Cd (γ, 298 K) | lab-measured | heat capacity 25.9 J/(mol K)
As (amorphous, 294 to 338 K) | lab-measured | heat capacity 23.8 J/(mol K)
Mo (near room temperature) | lab-measured | heat capacity 24.1 J/(mol K)
Fe3O4 (Fd-3m, magnetite, 298.15 K) | lab-measured | heat capacity 150.7 J/(mol K)
Ir (mean over the range, 273 to 373 K) | lab-measured | heat capacity 25.1 J/(mol K)
Al (99.992% Al (AA 1199)) | lab-measured | heat capacity 24.7 J/(mol K)
AgP2 (298.15 K) | lab-measured | heat capacity 72.6 J/(mol K)
Cu0.893Ni0.107 | lab-measured | heat capacity 24 J/(mol K)
HgO (red, 298.24 K) | lab-measured | heat capacity 43.86 J/(mol K)
Sn (β, 298 K) | lab-measured | heat capacity 26.3 J/(mol K)
HgO (Pnma, montroydite, 298.15 K) | lab-measured | heat capacity 44.1 J/(mol K)
Ca3(PO4)2 (α, 298 K) | lab-measured | heat capacity 232 J/(mol K)
Nb2C (β, 298.15 K) | lab-measured | heat capacity 63.6 J/(mol K)
TlHF2 (300.97 K) | lab-measured | heat capacity 89.64 J/(mol K)
MnSO4 (298 K) | lab-measured | heat capacity 101 J/(mol K)
ZnO (mean over 32-212 F, 273 to 373 K) | lab-measured | heat capacity 42.6 J/(mol K)
W (273 K) | lab-measured | heat capacity 24.64 J/(mol K)
TiBr2 (P-3m1, 298.15 K) | lab-measured | heat capacity 78.7 J/(mol K)
Cs (298 K) | lab-measured | heat capacity 31.21 J/(mol K)
W (298 K) | lab-measured | heat capacity 24.08 J/(mol K)
SiO2 (mean over 32-212 F, 273 to 373 K) | lab-measured | heat capacity 48 J/(mol K)
Si (film, polycrystalline (polysilicon)) | lab-measured | heat capacity 19.9 J/(mol K)
Sm (298.15 K) | lab-measured | heat capacity 29.53 J/(mol K)
BaCO3 (witherite, 298 K) | lab-measured | heat capacity 86 J/(mol K)